Reported measurements

## KAlSiO4 (kaliophilite (synthetic, hexagonal), 298 K)
Measured results
unit cell: a = 5.18 Å, c = 8.559 Å

## KFe1.5Mg1.5AlSi3O10(OH)2 (powder, biotite)
Measured results
unit cell: a = 5.361 Å, b = 9.288 Å, c = 10.33 Å

## Cu3Al (Fm-3m, Fe3Al type (D0_3))
Measured results
unit cell: a = 5.832 Å

## CaMnSi2O6 (johannsenite, natural crystal, slightly Ca-deficient)
Measured results
unit cell: a = 9.978 Å, b = 9.156 Å, c = 5.293 Å

## PbS (Fm-3m, film, DO3 type, nanostructured film, S disordered over octahedral and tetrahedral sites)
Measured results
unit cell: a = 5.939 Å

## Al2O3 (hexagonal)
Measured results
unit cell: a = 4.76 Å, c = 12.991 Å

## Ti6(Fe0.45Ge0.55)23 (Fm-3m, polycrystal, Th6Mn23 type)
Measured results
unit cell: a = 11.704 Å

## Dy0.2Er0.8Al2
Measured results
unit cell: a = 7.8 Å